Q: What magnetic order has been measured for EuTiO3 (perovskite)?
A: antiferromagnetic.

Task: give the experimental result for La0.67Ca0.33MnO3 (Pnma, orthorhombically distorted perovskite).
Answer: magnetic order ferromagnetic

Task: give the experimental result for Dy2Fe3Si5.
Answer: magnetic order antiferromagnetic

Task: give the experimental result for Nd2RhSi3.
Answer: magnetic order ferromagnetic

Task: give the experimental result for Nd0.5Sr0.5MnO3 (CE-type, charge/orbital ordered).
Answer: magnetic order antiferromagnetic

Q: What magnetic order has been measured for CsMnBr3?
A: antiferromagnetic.

Task: give the experimental result for Pt0.07Co0.93.
Answer: magnetic order ferromagnetic

Q: What magnetic order has been measured for YbCo2Si2?
A: antiferromagnetic.